The band gap in magnesium phosphide (Mg3P2) amounts to 1.6 eV.

AgMg is a metal, with no band gap.